Reported measurements

compound & method & refractive index \\
\hline
Ta2O5 (film, at 550 nm, dip-coated film) & experiment & 2.1 \\